Laboratory data

When Os (hcp, annealed) is measured, the Vickers hardness is 350 kgf/mm².